Experimental results

formula & method & unit cell \\
\hline
K3BAs2 (monoclinic) & experiment & a = 9.602 Å \\